Measured properties

## RbCuAl(PO4)2 (P21/c, high-temperature Curie-Weiss fit)
Experimental results
Curie-Weiss temperature: 15 K

## U0.9Th0.1Al2 (Curie-Weiss fit above 60 K)
Experimental results
Curie-Weiss temperature: -193 K